When GaInP2 (film, moderately ordered, order parameter about 0.25, exciton binding corrected, photoluminescence, 10 K) is measured, the band gap is 1.96 eV.